Reported measurements

Ho2(SeO3)3(H2O)8 (amorphous, precipitated amorphous phase, re-evaluated data, 298.15 K) by measurement -> formation enthalpy -5174 kJ/mol
HfC (Fm-3m, NaCl type, 298 K) by measurement -> formation enthalpy -225.9 kJ/mol
CdSe (hexagonal, 298 K) by measurement -> formation enthalpy -144.8 kJ/mol
NbBr5 (298 K) by measurement -> formation enthalpy -556 kJ/mol
ZrC (298 K) by measurement -> formation enthalpy -207 kJ/mol
LaNi4Cu (P6/mmm, CaCu5 type, 298 K) by measurement -> formation enthalpy -143.1 kJ/mol
NaHSO4 (298 K) by measurement -> formation enthalpy -1126 kJ/mol
Cr(OH)3 (fresh precipitate, 298 K) by measurement -> formation enthalpy -1064 kJ/mol
PbO2 (298 K) by measurement -> formation enthalpy -276.75 kJ/mol
Ta2O5 (298 K) by measurement -> formation enthalpy -2046.8 kJ/mol
Fe0.95O (wüstite, 298 K) by measurement -> formation enthalpy -266.9 kJ/mol
MoS2 (298 K) by measurement -> formation enthalpy -276.1 kJ/mol
TiO2 (I41/amd, anatase, 298 K) by measurement -> formation enthalpy -941.4 kJ/mol
LiReO4 (298.15 K) by measurement -> formation enthalpy -1060.4 kJ/mol
Ga2Se3 (cubic, 298 K) by measurement -> formation enthalpy -408.8 kJ/mol
K2Si4O9 (β, 298 K) by measurement -> formation enthalpy -4330.4 kJ/mol